- Cd (most intense loss band, displaced and broadened by interband transitions): bulk plasmon energy (lab-measured) 20 eV
- Be (film, 22 keV electrons): bulk plasmon energy (lab-measured) 19 eV